In the laboratory, Ce (β, polycrystalline or average) shows a Curie-Weiss temperature of -41 K.

In the laboratory, TbZn (Pm-3m, CsCl type) shows a Curie-Weiss temperature of 205 K.

According to lab measurements, Fe0.732Al0.268 (Curie-Weiss fit between 1350 and 1500 K) has a Curie-Weiss temperature of 951 K.

According to lab measurements, K4U(NCS)8 (95 to 286 K) has a Curie-Weiss temperature of -119 K.

According to lab measurements, Cr0.018Au0.982 (approximate, spin-glass alloy) has a Curie-Weiss temperature of -11 K.

In the laboratory, SrCr9Ga3O19 (approximate value) shows a Curie-Weiss temperature of -500 K.

In the laboratory, MgAl0.2Mn1.8O4 (tetragonal spinel) shows a Curie-Weiss temperature of -375 K.

According to lab measurements, CeSi2 has a Curie-Weiss temperature of -299 K.

According to lab measurements, ErPt2Al3 (Cmmm, YPt2Al3 type) has a Curie-Weiss temperature of 4 K.

In the laboratory, MnAu (Pm-3m, CsCl type) shows a Curie-Weiss temperature of -352 K.

In the laboratory, EuS (Fm-3m, NaCl type) shows a Curie-Weiss temperature of 18.7 K.

According to lab measurements, MnF3 (Curie-Weiss fit above about 50 K) has a Curie-Weiss temperature of 8 K.

In the laboratory, UCd11 (high-temperature Curie-Weiss fit) shows a Curie-Weiss temperature of -23 K.

In the laboratory, CeC82 (film, endohedral metallofullerene Ce@C82, solvent-free, Curie-Weiss fit above 190 K) shows a Curie-Weiss temperature of -1 K.

In the laboratory, EuS (Fm-3m, NaCl structure) shows a Curie-Weiss temperature of 21 K.

According to lab measurements, CrBr2(NH3)2 has a Curie-Weiss temperature of -23 K.

In the laboratory, CeCd2 (P6/mmm, AlB2 type) shows a Curie-Weiss temperature of -75 K.

According to lab measurements, NdNi2B2C has a Curie-Weiss temperature of -2.3 K.

According to lab measurements, Tb0.4Gd0.6Al2 has a Curie-Weiss temperature of 142 K.

According to lab measurements, Mn5Ga6 (763 to 973 K) has a Curie-Weiss temperature of -252 K.

In the laboratory, Tm (P63/mmc, hcp, polycrystal or directional average) shows a Curie-Weiss temperature of 2.3 K.

In the laboratory, Tm3Al2 shows a Curie-Weiss temperature of -10 K.

According to lab measurements, Ho0.5Nd0.5Al2 has a Curie-Weiss temperature of 12 K.

In the laboratory, PuZn2 (Fd-3m, cubic Laves phase (MgCu2 type)) shows a Curie-Weiss temperature of -30 K.

According to lab measurements, CrAs0.9Sb0.1 (P63/mmc, NiAs type, fit above the MnP-NiAs structural transition) has a Curie-Weiss temperature of -77 K.

In the laboratory, YMn6Sn6 shows a Curie-Weiss temperature of 394 K.

According to lab measurements, Co2VAl (L2_1/B2, partial B2 disorder) has a Curie-Weiss temperature of 320 K.

In the laboratory, La0.977Mn0.977O3 (Pnma, orthorhombic perovskite) shows a Curie-Weiss temperature of 171 K.

In the laboratory, Na8(AlSiO4)6 (sodalite) shows a Curie-Weiss temperature of -178 K.

According to lab measurements, GdCu2Si2 has a Curie-Weiss temperature of -21 K.

According to lab measurements, TiCrIr2B2 (fit 350-600 K) has a Curie-Weiss temperature of -755 K.

According to lab measurements, Gd3Rh2 (polycrystal, Y3Rh2 type) has a Curie-Weiss temperature of 56 K.